CdSe (α, second-law evaluation, 298.15 K) by measurement -> formation enthalpy -147.7 kJ/mol
CrS (monoclinic, 298 K) by measurement -> formation enthalpy -155.6 kJ/mol
KF (298 K) by measurement -> formation enthalpy -568.6 kJ/mol
Fe3O4 (298 K) by measurement -> formation enthalpy -1118 kJ/mol
Pb3O4 (298 K) by measurement -> formation enthalpy -718 kJ/mol
SrSe (298 K) by measurement -> formation enthalpy -385.8 kJ/mol
NaNO3 (298 K) by measurement -> formation enthalpy -467 kJ/mol
NaHSO4(H2O) (Cc, matteuccite, 298 K) by measurement -> formation enthalpy -1419 kJ/mol
MnF2 (298 K) by measurement -> formation enthalpy -795 kJ/mol
TaSi2 (298 K) by measurement -> formation enthalpy -100 kJ/mol
CdTe (cubic) by measurement -> formation enthalpy -108 kJ/mol
UO2SO4 (298 K) by measurement -> formation enthalpy -1888 kJ/mol
RbH (298 K) by measurement -> formation enthalpy -50 kJ/mol
NH4Br (cubic, 298 K) by measurement -> formation enthalpy -271 kJ/mol
K2S (298 K) by measurement -> formation enthalpy -376.56 kJ/mol
Ta2C (298.15 K) by measurement -> formation enthalpy -208.4 kJ/mol
PrO2 (Fm-3m, fluorite, 298.15 K) by measurement -> formation enthalpy -974.45 kJ/mol
N2H5ClO4 (solid) by measurement -> formation enthalpy -177.8 kJ/mol
Cr2O3 (298 K) by measurement -> formation enthalpy -1142 kJ/mol
AlB12 (298 K) by measurement -> formation enthalpy -200.83 kJ/mol
CsClO3 (298 K) by measurement -> formation enthalpy -395.8 kJ/mol
CoSO4(H2O)7 (bieberite, 298 K) by measurement -> formation enthalpy -2986.5 kJ/mol
Mg3Pr by measurement -> formation enthalpy -46.7 kJ/mol
ZnBr2 (298 K) by measurement -> formation enthalpy -326.9 kJ/mol